Experimental results

Experiment gives Ga0.79In0.21As (n-type, n = 1e18 to 1e19 cm-3, 300 K) an electron mass of 0.06 m_e.

Experiments find that PbS (Fm-3m, rock-salt, L-point conduction band minimum, relative to <111>, transverse) has an electron mass of 0.08 m_e.

Experiments find that InP (F-43m, zincblende, 298 K) has an electron mass of 0.08 m_e.

Experiment gives AlSb (F-43m, zincblende, density-of-states, n-type, 300 K) an electron mass of 1.34 m_e.

Experiments find that InAs0.7P0.3 (polycrystal, 2e+16 carriers per cm³, n-type, 300 K) has an electron mass of 0.055 m_e.

Experiments find that GaAs (F-43m, zinc blende, conduction band minimum at Gamma) has an electron mass of 0.068 m_e.

Experiments find that Cu2O (Pn-3m, cuprite, bare mass after polaron correction) has an electron mass of 0.93 m_e.

Experiments find that CdS (averaged effective mass) has an electron mass of 0.21 m_e.